{"formula": "Cu0.925Au0.075 (80 wt% Cu, 273 K)", "source": "lab-measured", "resistivity [μΩ cm]": 5.15}
{"formula": "Pd0.845Pt0.155 (solid solution)", "source": "lab-measured", "resistivity [μΩ cm]": 24.4}
{"formula": "Ni (film, electrodeposited)", "source": "lab-measured", "resistivity [μΩ cm]": 6.8}
{"formula": "Ni0.667Fe0.313W0.020 (composition converted from weight percent, balance Fe)", "source": "lab-measured", "resistivity [μΩ cm]": 51}
{"formula": "SrRuO3 (298 K)", "source": "lab-measured", "resistivity [μΩ cm]": 340}
{"formula": "W (wire, 293 K)", "source": "lab-measured", "resistivity [μΩ cm]": 5.5}
{"formula": "Bi (approximate value, technical metal, 293 K)", "source": "lab-measured", "resistivity [μΩ cm]": 120}
{"formula": "Cu0.905Pd0.095 (polycrystal, 273 K)", "source": "lab-measured", "resistivity [μΩ cm]": 9.48}
{"formula": "Co77Cr11.7Zr11.3 (amorphous)", "source": "lab-measured", "resistivity [μΩ cm]": 126}
{"formula": "Ca (electrical conductivity, 293 K)", "source": "lab-measured", "resistivity [μΩ cm]": 3.45}
{"formula": "Al (electrical conductor grade, 293 K)", "source": "lab-measured", "resistivity [μΩ cm]": 2.8264}
{"formula": "Ni3Si2 (298 K)", "source": "lab-measured", "resistivity [μΩ cm]": 79}
{"formula": "NiSi2 (film)", "source": "lab-measured", "resistivity [μΩ cm]": 40}
{"formula": "Nb (700 K)", "source": "lab-measured", "resistivity [μΩ cm]": 32}
{"formula": "Cr (bulk metal)", "source": "lab-measured", "resistivity [μΩ cm]": 12.9}
{"formula": "Ni (99.95% purity including Co, 298 K)", "source": "lab-measured", "resistivity [μΩ cm]": 6.85}
{"formula": "Rh0.2Mn0.8 (film, antiferromagnetic thin film, about 140 A thick, 298 K)", "source": "lab-measured", "resistivity [μΩ cm]": 200}
{"formula": "Bi2Sr2CaCu2O8 (optimally doped, unspecified oxygen excess, in the basal plane, 300 K)", "source": "lab-measured", "resistivity [μΩ cm]": 280}
{"formula": "Mg (in the basal plane, 291 K)", "source": "lab-measured", "resistivity [μΩ cm]": 4.54}
{"formula": "Cs (293 K)", "source": "lab-measured", "resistivity [μΩ cm]": 20}
{"formula": "Mg (P63/mmc, hcp, 373 K)", "source": "lab-measured", "resistivity [μΩ cm]": 5.714}
{"formula": "Al0.989Mg0.011 (99 wt% Al, 293 K)", "source": "lab-measured", "resistivity [μΩ cm]": 3.18}
{"formula": "Sb (at standard temperature, along c)", "source": "lab-measured", "resistivity [μΩ cm]": 35.6}
{"formula": "Rh (Fm-3m, fcc, 273 K)", "source": "lab-measured", "resistivity [μΩ cm]": 4.5}
{"formula": "Sb (gray, 298 K)", "source": "lab-measured", "resistivity [μΩ cm]": 39}
{"formula": "Ti5Si3 (P63/mcm, D8_8)", "source": "lab-measured", "resistivity [μΩ cm]": 50}
{"formula": "TiN (δ)", "source": "lab-measured", "resistivity [μΩ cm]": 25}
{"formula": "Nb (cold worked 92% reduction, about 99.9% purity, 298 K)", "source": "lab-measured", "resistivity [μΩ cm]": 14.78}
{"formula": "Cu (1200 K)", "source": "lab-measured", "resistivity [μΩ cm]": 8.626}
{"formula": "As (rhombohedral, along c, 295 K)", "source": "lab-measured", "resistivity [μΩ cm]": 35.6}
{"formula": "U (β, 973 K)", "source": "lab-measured", "resistivity [μΩ cm]": 55.5}
{"formula": "Cu (oxygen-free, 99.95%, 293 K)", "source": "lab-measured", "resistivity [μΩ cm]": 1.71}